compound, source, activation energy of diffusion [eV]
"Cu (self-diffusion, for Cu)", measured, 2.1491
"C (diamond, effective value, diffusing species not identified, for Li)", measured, 0.9
"CdSe (Se-saturated, for Se, 973 to 1273 K)", measured, 1.55
K (for K), measured, 0.4